Values from experiment

composition	band gap (lab-measured) [eV]
Li2ZnGeS4 (β, monoclinic)	3.49
K2Hg2Se3 (direct, approximate value, photocurrent spectroscopy)	1.4
CdSe (298 K)	1.75
InSb (77 K)	0.22
ZnO (P63mc, wurtzite, direct, 4.2 K)	3.44
K2.4Ga2.4Ge1.6S8 (tetragonal, crystalline compound)	3.5
AlAs (indirect, near 0 K, 0 K)	2.23
ZnS (film, polycrystalline sputtered film)	3.7
SiC (F-43m, 3C, approximate)	2.36
Te (direct, from exponential fit to pressure dependence, optical transmission)	0.32
AlAs (indirect, approximate)	2.17
GeTe	0.7
CuI	3.0
GaSb (approximate)	0.7
BN (cubic, indirect, 298 K)	6.4
EuO (Eu 4f7 level to bottom of 5d conduction band)	1.1